Experiments find that MgF2 (P42/mnm, V-doped laser host) has a refractive index of 1.38.

Experiment gives Ca10(PO4)6O (at 589 nm, voelckerite (apatite group)) a refractive index of 1.633.

Experiments find that SrVSi2O7 (Cmcm, at 589 nm, haradaite, natural mineral, some Ba and Ca for Sr, middle principal value) has a refractive index of 1.721.

Experiments find that CaCO3 (R-3c, at 404.7 nm, calcite, in the basal plane, 291 K) has a refractive index of 1.6813.

Experiments find that K2S2O6 (at 1709 nm, in the basal plane, 298 K) has a refractive index of 1.444.

Experiment gives Mn3B4O9 (at 589 nm, middle principal value, 298 K) a refractive index of 1.738.

Experiments find that Pb5(AsO4)3Cl (at 589 nm, mimetite, along c) has a refractive index of 2.128.

Experiment gives CaS2O6(H2O)4 (at 589 nm, trigonal, single value) a refractive index of 1.5496.

Experiments find that MgCO3(H2O)5 (at 589 nm, lansfordite, single listed value) has a refractive index of 1.468.

Experiments find that BiF3 (film, at 10000 nm) has a refractive index of 1.66.

Experiment gives Ca2B6O11(H2O)5 (at 486 nm, colemanite, greatest principal value) a refractive index of 1.6204.

Experiment gives CaSnSiO5 (at 589 nm, malayaite, single value given for biaxial mineral) a refractive index of 1.784.

Experiment gives CoSO4(H2O)4 (P21/c, at 589 nm, aplowite, least principal value) a refractive index of 1.528.

Experiments find that Al2SiO4F2 (at 589 nm, topaz, greatest principal value, 298 K) has a refractive index of 1.627.

Experiments find that Rb2Cd(SO4)2(H2O)6 (at 434 nm, least principal value) has a refractive index of 1.4906.

Experiments find that ZnS (Ag-doped) has a refractive index of 2.356.

Experiment gives GaP (long-wavelength limit, n infinity) a refractive index of 3.02.

Experiment gives SiO2 (at 589 nm, α-cristobalite, along c) a refractive index of 1.484.

Experiment gives NaI (at 490 nm) a refractive index of 1.8.

Experiments find that MgO (film, at 550 nm, substrate at 323 K) has a refractive index of 1.7.

Experiments find that GaAs (film, visible) has a refractive index of 3.8.

Experiment gives Na2Al12O19 (at 589 nm, hexagonal, along c) a refractive index of 1.633.

Experiments find that H2O (ice, visible light, along c) has a refractive index of 1.307.

Experiments find that Cu2(AsO4)(OH) (at 589 nm, olivenite, natural, Tintic, middle principal value) has a refractive index of 1.81.

Experiments find that InP (at 82.6 nm) has a refractive index of 0.695.

Experiment gives Si (at 206.6 nm) a refractive index of 1.01.

Experiments find that Al5.03Ge0.97Pb0.15Nd0.06O9.71 (P21212, at 589.3 nm, mullite, greatest principal value) has a refractive index of 1.7261.

Experiment gives TiO2 (P42/mnm, at 656.3 nm, rutile, along c) a refractive index of 2.856.

Experiment gives CaMg3(CO3)4 (R32, at 589 nm, huntite, along c) a refractive index of 1.615.

Experiment gives TeO2 (mean index) a refractive index of 2.325.

Experiment gives Na2ZrSi2O7 (at 589 nm, parakeldyshite, greatest principal value) a refractive index of 1.713.

Experiments find that SiO2 (at 589 nm, quartz (citrine), mean index) has a refractive index of 1.55.